For hafnium digermanide, the band gap is zero. The band gap of Cd₄GeSe₆ (1.77 eV) is narrower than that of Ba₃GeTeS₄ (2.5 eV). RbBiGeS₄ has a 2.23 eV band gap.